Laboratory data

According to lab measurements, CdF2 (3d5/2, C 1s = 285.0 eV reference, for Cd) has a core-level binding energy of 405.6 eV.